Measured properties

MgO (Fm-3m, periclase, adiabatic, isotropic average from single-crystal data, 298 K) | experimental | Poisson's ratio 0.182